The band gap of In₂Te₃ is about 1.0 eV. CeCoIn₅ has a band gap of 0 eV. It is a metal.